Table 7. Band-gap energy of some solids
Material	$E_g$ (eV)
Nb2Pt	0
GaPt	0